## Sb2O3 (senarmontite, 298 K)
Experimental results
density: 5.5 g/cm³

## HgGa2S4 (chalcopyrite type)
Experimental results
density: 5.002 g/cm³

## KAl2(AlSi3O10)(OH)2 (muscovite, specific gravity of mineral)
Experimental results
density: 2.8 g/cm³

## CePO4 (monazite)
Experimental results
density: 5.22 g/cm³